SbTeI is a semiconductor with a forbidden gap of around 1.28 eV. CsInTe₂ is characterized by a forbidden gap of around 2.16 eV.